Measured properties

## TlHgAsS3 (P21/c, christite, directly measured, synthetic sample)
Experimental results
density: 6.2 g/cm³

## P (violet, 293 K)
Experimental results
density: 2.361 g/cm³